According to lab measurements, (ZrO2)0.835(Y2O3)0.165 (Fm-3m, fluorite, adiabatic, Hill average from single-crystal constants, 298 K) has a bulk modulus of 194 GPa. According to lab measurements, NaCl (6-coordinate) has a bulk modulus of 23.8 GPa. According to lab measurements, NaF (Fm-3m, NaCl structure, 298 K) has a bulk modulus of 48.53 GPa. In the laboratory, CuCl (F-43m, zincblende, low-temperature limit) shows a bulk modulus of 46 GPa. According to lab measurements, W (isothermal, 298 K) has a bulk modulus of 323.2 GPa. According to lab measurements, Er (measurement temperature between 1 and 300 K) has a bulk modulus of 41.1 GPa. According to lab measurements, TlBr (from single-crystal elastic constants, 298 K) has a bulk modulus of 22.3 GPa. According to lab measurements, Pd (Fm-3m, fcc) has a bulk modulus of 195 GPa. In the laboratory, Ca2.79Fe1.54Mg0.09Al0.59Si3O12 (garnet, adiabatic, 298 K) shows a bulk modulus of 147.3 GPa. In the laboratory, CaWO4 (tetragonal, Hill average of measured adiabatic single-crystal elastic constants, 293 K) shows a bulk modulus of 85.37 GPa. In the laboratory, Nb (300 K) shows a bulk modulus of 170.2 GPa. According to lab measurements, CsBr (from single-crystal elastic constants, 77 K) has a bulk modulus of 17.9 GPa. In the laboratory, Si3N4 (β) shows a bulk modulus of 270 GPa. According to lab measurements, CoO (Fm-3m, NaCl type, mean cation polyhedral modulus, equals crystal's by symmetry) has a bulk modulus of 185 GPa. In the laboratory, Kr (solid, isothermal, 110 K) shows a bulk modulus of 1.58 GPa. According to lab measurements, Li (298 K) has a bulk modulus of 12 GPa. In the laboratory, MgO (Fm-3m, rock salt, isothermal, converted from adiabatic, 300 K) shows a bulk modulus of 159.9 GPa. According to lab measurements, MnTe2 (Pa-3, pyrite) has a bulk modulus of 32.4 GPa. According to lab measurements, Li (298 K) has a bulk modulus of 11 GPa. According to lab measurements, RuO2 (isothermal) has a bulk modulus of 270 GPa. In the laboratory, Ag shows a bulk modulus of 109 GPa. According to lab measurements, MgCu2 (adiabatic, 298 K) has a bulk modulus of 87.99 GPa. In the laboratory, NH4Br (solid, from single-crystal elastic constants, cubic, 300 K) shows a bulk modulus of 16.6 GPa. According to lab measurements, NbMoTa (polycrystal, bcc, as laser-clad deposit, some gas porosity) has a bulk modulus of 174 GPa. According to lab measurements, Pr has a bulk modulus of 25.5 GPa. According to lab measurements, La2CuO4 (powder, orthorhombic) has a bulk modulus of 150 GPa. According to lab measurements, Pt (fcc) has a bulk modulus of 276 GPa. In the laboratory, CaO (Fm-3m, polycrystal, lime, isothermal, 98% dense, 298 K) shows a bulk modulus of 104.9 GPa. In the laboratory, Al2O3 (sapphire) shows a bulk modulus of 255 GPa. In the laboratory, RbBr (Fm-3m, NaCl type, mean cation polyhedral modulus, equals crystal's by symmetry) shows a bulk modulus of 13.8 GPa. In the laboratory, V shows a bulk modulus of 164 GPa. In the laboratory, Mg2SiO4 shows a bulk modulus of 127 GPa.